Measured properties

Experiments find that Li1.16Ni0.42Mn0.42O2 (powder, layered) has a unit cell of a = 2.87 Å, c = 14.26 Å.

Experiment gives Ni3Mo (orthorhombic) a unit cell of a = 4.22 Å, b = 4.45 Å, c = 5.06 Å.

Experiments find that TlCl (Pm-3m, CsCl type, 298 K) has a unit cell of a = 3.83 Å.

Experiment gives Au1.94La6Sn2S14 (100 K) a unit cell of a = 10.4 Å, c = 6.02 Å.

Experiments find that CaMg(UO2)(CO3)3(H2O)12 (swartzite) has a unit cell of a = 11.12 Å, b = 14.72 Å, c = 6.47 Å.

Experiment gives SrO (cF8) a unit cell of a = 5.14 Å.

Experiment gives Pr(Sr0.1Ca0.9)2Mn2O7 (orthorhombic bilayer manganite, Amam, 405 K) a unit cell of a = 5.41 Å, b = 5.46 Å, c = 19.28 Å.

Experiments find that TiO2 (I41/amd, powder, anatase) has a unit cell of a = 3.79 Å, c = 9.51 Å.

Experiment gives V3AsN (filled Re3B type) a unit cell of a = 3.13 Å, b = 10.18 Å, c = 7.59 Å.

Experiment gives NdFe10SiC0.5 (I41/amd, BaCd11 type) a unit cell of a = 10.08 Å, c = 6.53 Å.

Experiment gives La1.85Ba0.15CuO4 (powder, orthorhombic Bmab, Bmab setting of Cmca, 10 K) a unit cell of a = 5.34 Å, b = 5.35 Å, c = 13.25 Å.

Experiment gives Li2FeSiO4 (powder, discharged phase after electrochemical cycling, cation-disordered, nominal composition) a unit cell of a = 8.31 Å, b = 5.04 Å, c = 8.28 Å.

Experiments find that KNbO3 (orthorhombic, 298 K) has a unit cell of a = 5.7 Å, b = 3.97 Å.

Experiments find that ZnGeP2 (chalcopyrite) has a unit cell of a = 5.46 Å, c = 10.71 Å.

Experiments find that Pr3InN (cubic) has a unit cell of a = 5.01 Å.

Experiments find that ReSi (P213, FeSi type) has a unit cell of a = 4.77 Å.